compound & method & activation energy of diffusion [eV] \\
\hline
ZnO (more recent measurement, for H) & experiment & 0.17 \\
CdO (for O) & experiment & 4 \\
Si (intrinsic, for As) & experiment & 4 \\
GaSb (for Sb, 931 to 973 K) & experiment & 3.4 \\
NiAl2O4 (for Cr) & experiment & 2.2 \\
HgTe (for Cd, 523 to 623 K) & experiment & 0.66 \\
As33S67 (amorphous, film, thermal dissolution of Ag film, annealed in the dark, for Ag, 363 to 423 K) & experiment & 1.4 \\
Cu (for Cu) & experiment & 2 \\
Ge (interstitial diffusion, for Li) & experiment & 0.51 \\
Ta (Im-3m, bcc, for Ta, 1261 to 2893 K) & experiment & 4.4 \\
KBr (powder, Pb2+ diffusant, high-concentration limit, for Pb, 548 to 673 K) & experiment & 0.91 \\
Fe (α (bcc), self-diffusion, low-temperature value, ferromagnetic state, for Fe) & experiment & 2.9 \\